{"formula": "NpOs2 (for Np, 4.2 K)", "source": "experimental", "hyperfine field [T]": 76}
{"formula": "Pr2Fe17 (R-3m, Th2Zn17 type, 9d site, first of two inequivalent sextets, for Fe, 85 K)", "source": "experimental", "hyperfine field [T]": 28.2}